Measured properties

[experimental] Fe2(SO4)3 (monoclinic, relative to α-iron foil, Fe(2) site, for Fe, 16.1 K): isomer shift = 0.56 mm/s
[experimental] MgFeSiO4 (Pnma, powder, olivine, Fe2+ at M2, against alpha-Fe at room temperature, annealed at 500 C, for Fe, 573 K): isomer shift = 0.98 mm/s
[experimental] Mg0.914Fe0.076Al1.999O4 (Fd-3m, spinel, vs room-temperature alpha-iron; tetrahedral Fe2+, major doublet; natural, unannealed, for Fe, 220 K): isomer shift = 0.89 mm/s
[experimental] Fe0.804Ni0.196 (α2 martensite, relative to α-Fe at 295 K; phase in Chinga meteorite, for Fe, 295 K): isomer shift = 0.021 mm/s
[experimental] Sn3BrF5 (against alpha-Sn, for Sn, 80 K): isomer shift = 1.64 mm/s
[experimental] Fe0.005WO3 (relative to Fe metal, for Fe, 300 K): isomer shift = 1.15 mm/s
[experimental] FeS2 (pyrite, against alpha-Fe, for Fe, 295 K): isomer shift = 0.33 mm/s
[experimental] Y3Fe5O12 (Ia-3d, garnet, d site, against Fe57 in stainless steel source, for Fe, 85 K): isomer shift = 0.4 mm/s
[experimental] Ba0.4La0.6CoO3 (relative to Fe metal; low-energy line, low-spin trivalent and tetravalent sites, for Fe, 295 K): isomer shift = 0.12 mm/s
[experimental] Fe3O4 (spinel, A site Fe3+, relative to metallic Fe, for Fe, 298 K): isomer shift = 0.28 mm/s
[experimental] SbI3(S8)3 (relative to ZnTe source, for I, 85 K): isomer shift = 0.49 mm/s
[experimental] Na3Fe(CN)5NH3(H2O) (relative to metallic Fe, for Fe, 146 K): isomer shift = 0.062 mm/s
[experimental] FeNb0.6W0.4O4 (intermediate-valence Fe doublet, relative to Rh matrix, for Fe, 180 K): isomer shift = 0.92 mm/s
[experimental] FeN0.111 (austenite (fcc), vs α-Fe at RT; Fe with no N in first shell, n in second; ordered-structure fit, for Fe): isomer shift = 0.06 mm/s
[experimental] Cs3Fe2Cl9 (α, relative to metallic iron, for Fe, 78 K): isomer shift = 0.5 mm/s
[experimental] Yb0.218Ca0.782O (relative to YbAl2, for Yb, 5 K): isomer shift = -0.14 mm/s
[experimental] MnTiO3 (I, relative to Fe metal; dilute Fe probe, for Fe, 4.2 K): isomer shift = 1.25 mm/s
[experimental] KSbF6 (relative to CaSnO3 source, for Sb, 4.2 K): isomer shift = 2.73 mm/s
[experimental] Fe3O4 (Fd-3m, inverse spinel, A-site Fe3+, relative to metallic Fe at room temperature, for Fe, 298 K): isomer shift = 0.25 mm/s
[experimental] I2 (129I resonance, relative to ZnTe source, for I, 100 K): isomer shift = 0.82 mm/s
[experimental] Ba2EuNbO6 (powder, vs EuF3, for Eu, 298 K): isomer shift = 0.991 mm/s
[experimental] IrMnSn (relative to BaSnO3 source at 4.2 K, for Sn, 4.2 K): isomer shift = 1.45 mm/s
[experimental] FeN0.27 (film, ε, relative to iron film; Fe site with 1 N neighbour; average composition, for Fe, 298 K): isomer shift = 0.17 mm/s
[experimental] Fe(NO3)2(NH3)6 (relative to iron metal, for Fe, 298 K): isomer shift = 1.04 mm/s
[experimental] (NH4)2FeF5 (α, relative to metallic iron at 300 K, for Fe, 300 K): isomer shift = 0.435 mm/s
[experimental] Cu2SiTe3 (against ZnTe source, for Te): isomer shift = 0.18 mm/s
[experimental] SbF3 (relative to InSb, for Sb): isomer shift = -6 mm/s
[experimental] YbAl3 (against TmAl2, 170Yb, for Yb, 4.2 K): isomer shift = 0.034 mm/s
[experimental] Na3H2IO6 (127I, relative to ZnTe, for I, 20 K): isomer shift = 1.19 mm/s
[experimental] Au (relative to 197Au in Pt source, for Au): isomer shift = -1.22 mm/s
[experimental] Gd2FeNbO7 (powder, distorted pyrochlore, relative to alpha-Fe; magnetic sextet, one of three Fe sites, for Fe, 298 K): isomer shift = 0.3 mm/s
[experimental] Fe2O3 (hematite, relative to alpha-Fe; hematite in coal coke, for Fe, 298 K): isomer shift = 0.371 mm/s